Laboratory data

Measurements on Pt ((111) face, bond energy per adsorbed atom, for H) yield a heat of adsorption of 57 kcal/mol. Measurements on W ((111) face, for H2) yield a heat of adsorption of 36 kcal/mol. By experiment, one obtains for Rh (film, initial heat, dissociative chemisorption, per mole H2, for H2) a heat of adsorption of 26 kcal/mol. Measurements on Cr (zero-coverage limit, film or filament, for H2, 298 K) yield a heat of adsorption of 45 kcal/mol. By experiment, one obtains for Cu (catalyst, differential heat constant with coverage, for H2, 273 to 293 K) a heat of adsorption of 10 kcal/mol. By experiment, one obtains for Ti (initial adsorption, for O2) a heat of adsorption of 236 kcal/mol. Measurements on Mn2O3 (chemisorption, low coverage, surface pre-oxidized in oxygen, for H2, 298 K) yield a heat of adsorption of 30 kcal/mol. By experiment, one obtains for Pd (film, initial heat, low coverage, evaporated film, for O2) a heat of adsorption of 68 kcal/mol.